NaPO3 (298.15 K) was studied experimentally, and its formation enthalpy equals -1210 kJ/mol. Pb2SiO4 (298 K) was studied experimentally, and its formation enthalpy equals -1370 kJ/mol. As measured, CdSb (298 K) is found to have a formation enthalpy of -15 kJ/mol. NaNO3 (298 K) was studied experimentally, and its formation enthalpy equals -466 kJ/mol. As measured, Zn3(PO4)2 (monoclinic) is found to have a formation enthalpy of -2900 kJ/mol. As measured, RhO (298 K) is found to have a formation enthalpy of -100 kJ/mol. As measured, Hg(CN)2 (298 K) is found to have a formation enthalpy of 264 kJ/mol. FeSO4 (298 K) was studied experimentally, and its formation enthalpy equals -928 kJ/mol. AlAs (cubic, 298 K) was studied experimentally, and its formation enthalpy equals -116 kJ/mol. H0.23VO2.5 (298 K) was studied experimentally, and its formation enthalpy equals -795 kJ/mol. B2O3 (amorphous, 298 K) was studied experimentally, and its formation enthalpy equals -1250 kJ/mol. YbF3 was studied experimentally, and its formation enthalpy equals -1570 kJ/mol. AlOOH (boehmite, 298 K) was studied experimentally, and its formation enthalpy equals -987 kJ/mol. ZrO2 (298 K) was studied experimentally, and its formation enthalpy equals -1100 kJ/mol. As measured, HgO (orthorhombic, 298 K) is found to have a formation enthalpy of -91 kJ/mol. Be(OH)2 (298 K) was studied experimentally, and its formation enthalpy equals -902 kJ/mol.